Measured properties

GaN (H1 hole trap, MOCVD-grown, attributed to C-containing defect (CN-ON complex or isolated CN), for C) was studied experimentally, and its defect level above the valence band equals 0.86 eV.